Laboratory data

TlCu7Se4 (at 700 nm, crookesite, R1, natural mineral, polished section) by measurement -> reflectance 32.8 %
ZnO (zincite, rounded value) by measurement -> reflectance 10 %
Cr (at 350 nm, polished metal) by measurement -> reflectance 41 %
Mn (at 589 nm, derived from measured n and k) by measurement -> reflectance 64 %
ZnS (at 30500 nm, reststrahlen peak maximum, 298 K) by measurement -> reflectance 83 %
Cu (at 10000 nm) by measurement -> reflectance 98 %
Ag8SbTe2S3 (at 700 nm, benleonardite, R2, polished section, As-bearing natural sample) by measurement -> reflectance 28.1 %
W (at 10600 nm, mainly polished surfaces, 298 K) by measurement -> reflectance 98 %
Cu12As4S13 (at 589 nm, tennantite, natural mineral, in air) by measurement -> reflectance 29.8 %
Ni (visible light) by measurement -> reflectance 63.2 %
CaCO3 (at 33000 nm, calcite, residual-ray band) by measurement -> reflectance 61 %
PtS (at 550 nm, cooperite) by measurement -> reflectance 39 %
Ni (Fm-3m, at 550 nm, fcc) by measurement -> reflectance 64 %
NiS (at 650 nm, millerite, in the basal plane) by measurement -> reflectance 54.5 %
Cu3SbS4 (I-42m, at 546 nm, famatinite, R2, maximum reflectance of bireflectant section, in air) by measurement -> reflectance 25 %
Rh (film, at 600 nm, normal incidence, mirror coating) by measurement -> reflectance 79.7 %
AsSbS3 (P21/c, at 640 nm, getchellite, R1, lower of two polarisations) by measurement -> reflectance 24.9 %
Hg3(CO3)(OH)(H2O)2 (Pbca, at 640 nm, peterbaylissite, R2, higher-reflectance polarisation) by measurement -> reflectance 11.2 %
Sb (at 370 nm, native mineral, in air, unpolarised, mean over measurements) by measurement -> reflectance 63.2 %
Pd (at 4000 nm, smooth surface, 1628 K) by measurement -> reflectance 76 %
Co (at 200 nm) by measurement -> reflectance 38 %
Cr (at 10000 nm, largest of several measurements, 300 K) by measurement -> reflectance 94.6 %
Ag3Mn2Pb4Sb7As4S24 (P21/c, at 586.6 nm, oyonite, Rmin of bireflectant section) by measurement -> reflectance 31.6 %
Fe2O3 (R-3c, at 589 nm, hematite, in the basal plane) by measurement -> reflectance 29.6 %
Ni (film, at 600 nm, freshly evaporated) by measurement -> reflectance 65 %
Au (at 625 nm, native gold, mean of measurements, polished) by measurement -> reflectance 81 %
W (at 9000 nm, polished) by measurement -> reflectance 95 %
Cu (at 625 nm, native copper, mean, unpolarised) by measurement -> reflectance 90.6 %
Cu (at 1500 nm, purest commercial copper) by measurement -> reflectance 93.8 %
Si (Fd-3m, at 500 nm, diamond cubic) by measurement -> reflectance 38.8 %
Ag3AuSe2 (I4132, at 580 nm, fischesserite) by measurement -> reflectance 31 %
CuS (P63/mmc, at 600 nm, covellite, minimum) by measurement -> reflectance 3 %